Experiments find that ZrSiO4 (zircon) has an elastic constant C13 of 154 GPa.

Experiment gives Si3N4 (P63/m, β) an elastic constant C13 of 120 GPa.

Experiment gives S (α-S) an elastic constant C13 of 3.1 GPa.

Experiments find that CdS (P63mc, wurtzite, 300 K) has an elastic constant C13 of 51 GPa.